Experimental results

[measured] Pt0.899Ir0.101 (composition converted from wt%): melting point = 1800 °C
[measured] Sm2(MoO4)3: melting point = 1074 °C
[measured] NaPO3: melting point = 627 °C
[measured] Pb (99.93% Pb, 0.08% Cu): melting point = 327 °C
[measured] K2NbCl5 (β): melting point = 718 °C
[measured] V (Im-3m, bcc): melting point = 1910 °C
[measured] CaLa4(SiO4)3O: melting point = 2180 °C
[measured] Ni2Si: melting point = 1318 °C
[measured] PrMg: melting point = 767 °C
[measured] NdS: melting point = 2140 °C
[measured] NiI2 (approximate, in sealed tube): melting point = 780 °C
[measured] NiSi: melting point = 990 °C